LiTaO3 (trigonal) by measurement -> piezoelectric coefficient e22 1.6 C/m²